Experimental results

## CePd2Si2 (for Ce)
Measured results
ordered moment: 0.7 μB

## NpMn2 (Fd-3m, cubic Laves phase (MgCu2 type), for Mn)
Measured results
ordered moment: 0.2 μB

## ErBa2Cu3O6.53 (powder, for Er, along b)
Measured results
ordered moment: 3.7 μB

## Er6Mn23 (Fm-3m, Th6Mn23 type, 32f2 site, for Mn, 300 K)
Measured results
ordered moment: 1.1 μB

## NdMnO3 (approximate value, for Nd, 2 K)
Measured results
ordered moment: 1.2 μB

## Sr2IrO4 (I41/a, component along b of canted moment, not the total, for Ir, along b)
Measured results
ordered moment: 0.049 μB

## UAsSe (P4/nmm, ZrSiS type, for U)
Measured results
ordered moment: 1.5 μB

## La0.95Ca0.05MnO3 (ferromagnetic component of canted structure, Pnma setting, for Mn, along b, 4.2 K)
Measured results
ordered moment: 0.9 μB